Measured properties

| composition | density [g/cm³], experimental |
|---|---|
| C (lonsdaleite (hexagonal diamond), calculated density) | 3.5 |
| Al3(PO4)2(OH)3(H2O)5 (wavellite, specific gravity of mineral) | 2.3 |
| ZnGa2Se4 (I-4) | 5.1 |
| Zn4Si2O7(OH)2(H2O) (hemimorphite (calamine)) | 3.5 |
| Cs (solid at the melting point, 299.5 K) | 1.9 |
| Na (85 K) | 1 |
| PdSb (P63/mmc, sudburyite) | 9.4 |
| CuSiF6(H2O)4 | 2.5 |